Reported measurements

SiC (ceramic, technical ceramic, bulk density 3.10 g/cm3) was studied experimentally, and its Vickers hardness equals 25 GPa.
As measured, ZrO2 (cubic, Y2O3-stabilised cubic crystals, approximate, plateau above 5 N load) is found to have a Vickers hardness of 16 GPa.
As measured, (Co0.855Nb0.145)95B5 (amorphous) is found to have a Vickers hardness of 7.8 GPa.
As measured, Fe0.8786Si0.1214 (6.5 wt% Si silicon steel) is found to have a Vickers hardness of 3.9 GPa.
As measured, Al2O3 (ceramic, 99+ wt% commercial sintered alumina, specific density 3.87) is found to have a Vickers hardness of 15 GPa.
SiC was studied experimentally, and its Vickers hardness equals 29 GPa.
TiB2 (ceramic, load 5 N, fine-grained, sintered 1200 C at 4 GPa, 1-3% porosity, 293 K) was studied experimentally, and its Vickers hardness equals 18 GPa.
As measured, TiC ((100) face, Meyer hardness, 1.08 HV) is found to have a Vickers hardness of 26 GPa.
As measured, YbAl3 (polycrystal, PECS sintered) is found to have a Vickers hardness of 6.8 GPa.
As measured, HfC (fcc, load 2 kgf) is found to have a Vickers hardness of 22 GPa.
As measured, Al2O3 (500 gm load, approximate average over grain sizes, 298 K) is found to have a Vickers hardness of 19 GPa.
As measured, SiC (ceramic, 1.65 wt% Al additive, hot pressed 1900 C, mixed polytypes) is found to have a Vickers hardness of 25 GPa.
Al6Si2O13 (ceramic, mullite, grain-growth annealed (M-80), load 9.80 N) was studied experimentally, and its Vickers hardness equals 10 GPa.